Laboratory data

formula, source, piezoelectric coefficient d33 [pC/N]
"K0.47Na0.53NbO3 (poled along [001]C, along [001], 298 K)", measured, 220
"(PbMg0.3333Nb0.6667O3)0.71(PbTiO3)0.29 (poled, small signal)", measured, 1540